Laboratory data

- CaF2 (Fm-3m, fluorite): shear modulus (experimental) 44 GPa
- ZrO2 (monoclinic): shear modulus (experimental) 96 GPa
- Na (quasi-isotropic, 298 K): shear modulus (experimental) 1.7 GPa
- Ni (Fm-3m, polycrystal, fcc): shear modulus (experimental) 86 GPa